Experimental results

As measured, FeS2 (Pnnm, marcasite, specific gravity of mineral) is found to have a density of 4.88 g/cm³. Sr2MnGe2OS6 (tetragonal) was studied experimentally, and its density equals 3.45 g/cm³. As measured, Si (Fd-3m, diamond cubic, 1300 K) is found to have a density of 2.3016 g/cm³. Pt3Al was studied experimentally, and its density equals 17.453 g/cm³. As measured, Ca2SiO4 (Pnma, powder, α'H, 1573 K) is found to have a density of 3.107 g/cm³. As measured, K2Hg(CN)4 (Fd-3m, spinel) is found to have a density of 2.42 g/cm³. As measured, Fe (Im-3m, α (bcc), 298 K) is found to have a density of 7.868 g/cm³. Ti2GaN (hexagonal, from lattice parameters) was studied experimentally, and its density equals 5.75 g/cm³.